Ce₃Al is a metal ($E_g$ = 0 eV).

CeCo₃B₂ has no band gap: it is a metal.

CeCo₁₂B₆ is a metal, with no band gap.

CeNi₂ is a metallic conductor, and has no band gap.